Q: What superconducting temperature has been measured for HgBa2CuO4 (Hg 1201)?
A: 94 K.

Task: give the experimental result for Tl2Ba2CuO6 (Tl-2201, nominal formula, Tl:Ba:Cu = 0.634:0.654:0.346).
Answer: superconducting temperature 90 K

Task: give the experimental result for Bi1.7Pb0.3Sr2Ca2Cu3O10 (film, Bi-2223, onset, annealed 24 h at 860 C, nominal composition).
Answer: superconducting temperature 122 K

Q: What superconducting temperature has been measured for Nb3.2Ge0.8 (Pm-3n, A15)?
A: 6 K.

Task: give the experimental result for Ir5La.
Answer: superconducting temperature 2.13 K

Task: give the experimental result for Bi2Pb0.3Sr2Ca2Cu2.2Co0.8O10 (ceramic, 2223, nominal composition, oxygen excess delta not included).
Answer: superconducting temperature 118 K

Q: What superconducting temperature has been measured for RbCs2C60?
A: 32.9 K.

Q: What superconducting temperature has been measured for Nb0.2Mo0.2Re0.2Ru0.2Rh0.2 (P63/mmc, hcp)?
A: 6.13 K.

Q: What superconducting temperature has been measured for Pd5As2?
A: 0.46 K.

Q: What superconducting temperature has been measured for Na2CsC60 (sc)?
A: 10.6 K.

Q: What superconducting temperature has been measured for La3Ni2B2N3?
A: 12 K.

Q: What superconducting temperature has been measured for RbC8Hg?
A: 1.46 K.

Task: give the experimental result for LuNi2B2C (I4/mmm, LuNi2B2C type).
Answer: superconducting temperature 16.5 K

Q: What superconducting temperature has been measured for Nb3Al (Pm-3n, A15)?
A: 19.1 K.

Task: give the experimental result for Mo0.278Re0.278Ru0.278Pd0.083Pt0.083C0.27 (fcc).
Answer: superconducting temperature 2.28 K

Task: give the experimental result for V3Si (Pm-3n, film, A15, heavily damaged by 2 MeV 4He irradiation to saturation).
Answer: superconducting temperature 2.2 K